[measured] BaFe1.39Cr0.61As2 (collapsed tetragonal, high-pressure phase, extrapolated to zero pressure, 298 K): bulk modulus = 134.9 GPa
[measured] UOSe: bulk modulus = 154 GPa
[measured] Pr: bulk modulus = 28.8 GPa
[measured] C (Fd-3m, diamond): bulk modulus = 445 GPa
[measured] Fe3C (cementite, ferromagnetic state, isothermal, 300 K): bulk modulus = 175 GPa
[measured] Cu (from single-crystal elastic constants): bulk modulus = 139 GPa
[measured] HgS (α (cinnabar), 298 K): bulk modulus = 19.4 GPa
[measured] CaF2 (Fm-3m, fluorite, isothermal, 293 K): bulk modulus = 81.17 GPa
[measured] AgGaS2: bulk modulus = 67 GPa
[measured] Ce0.4Sm0.6O1.7 (powder, hybrid fluorite/C-type): bulk modulus = 169 GPa
[measured] Mg3Al2(SiO4)3 (garnet, 298 K): bulk modulus = 175 GPa
[measured] UO2.23 (from single-crystal elastic constants, 298 K): bulk modulus = 187 GPa
[measured] CsBr (CsCl structure, from single-crystal elastic constants, 298 K): bulk modulus = 15.93 GPa
[measured] K0.7Na0.3AlSi3O8 (hollandite-I (liebermannite), Birch-Murnaghan fit below 16 GPa, K' fixed at 4, 298 K): bulk modulus = 214 GPa
[measured] Ag (polycrystal, annealed, commercial purity): bulk modulus = 104 GPa
[measured] Cu2O (Cu2O type, adiabatic, Hill average from single-crystal elastic constants, 293 K): bulk modulus = 105.7 GPa